Experimental results

K2MnF4 | measured | Néel temperature 42 K
FeTe (tetragonal, 32 nm thick CVD nanoplate) | measured | Néel temperature 70 K
Fe (film, fcc, ultrathin epitaxial film on Cu(100), 4-11 monolayers) | measured | Néel temperature 65 K
YBa2Cu2.98Fe0.02O6.1 (upper transition, k=[1/2,1/2,0]; reorders at lower T) | measured | Néel temperature 415 K
Ce2Rh3Ge5 (approximate) | measured | Néel temperature 5 K
MnSn2 | measured | Néel temperature 324 K
Pb3Fe2TeO9 (perovskite) | measured | Néel temperature 370 K
AmAs (Fm-3m, NaCl type) | measured | Néel temperature 13 K
TbSb | measured | Néel temperature 15 K
CoO (simultaneous cubic to pseudo-tetragonal structural transition) | measured | Néel temperature 293 K
MnAs0.9P0.1 (Pnma, MnP type, approximate) | measured | Néel temperature 230 K
FeO(OH) (Pnma, goethite (α-FeOOH), approximate) | measured | Néel temperature 385 K
CsMnCl3 (CsMnCl3 I (rhombohedral, 9-layer)) | measured | Néel temperature 67 K
CrSBr (film, exfoliated bilayer) | measured | Néel temperature 140 K
CePt2In7 (I4/mmm) | measured | Néel temperature 5.4 K
CaFeSi2O6 (hedenbergite, pyroxene) | measured | Néel temperature 38 K